Table 4. Band gap of some solids
Material	E_g (eV)
YbB6	0.3
Rh7B3	0